compound & method & heat capacity [J/(mol K)] \\
\hline
Ca3Mg(SiO4)2 (merwinite, 298 K) & experiment & 252 \\
Sc (298 K) & experiment & 25 \\
V (mean over range, 273 to 373 K) & experiment & 25 \\
NaNO3 (273 K) & experiment & 88 \\
Al2Si2O7(H2O)2 (dickite, 298 K) & experiment & 239 \\
Nd (mean over 0-100 C, 273 to 373 K) & experiment & 27 \\
Ag (mean over 0-100 C, 273 to 373 K) & experiment & 25 \\
SiO2 (amorphous, mean over 0-100 C, 273 to 373 K) & experiment & 45 \\
Be3Al2Si6O18 (beryl, 298 K) & experiment & 417 \\
Ca10(PO4)6(OH)2 (hydroxyapatite, 298 K) & experiment & 770 \\
TaC0.84 (disordered state, 298.16 K) & experiment & 35 \\
Ba(OH)2 (298 K) & experiment & 90 \\
CuSO4 (mean over the temperature range, 273 to 293 K) & experiment & 101 \\
Mo (bcc, 293 K) & experiment & 24 \\
FeSO4(H2O)7 (mean over the temperature range, 282 to 289 K) & experiment & 402 \\
Al & experiment & 26 \\
C (Fd-3m, diamond, 298 K) & experiment & 6 \\
UO2SO4 (β, extrapolated from high-temperature measurements, 298.15 K) & experiment & 145 \\
Sn (body-centred tetragonal, mean over 0-100 C, 273 to 373 K) & experiment & 26 \\
Al (298 K) & experiment & 24 \\
SiO2 (amorphous, fused quartz, 300 K) & experiment & 45 \\
ThO2 & experiment & 61 \\
SiC & experiment & 25 \\
Sc & experiment & 27 \\